Band-gap energy
- BiSBr: 1.88 eV
- BiTeBr: 0.62 eV